For Bi6Tl3, the band gap is zero. For Tl2SnTe5, $E_g$ = 0.25 eV.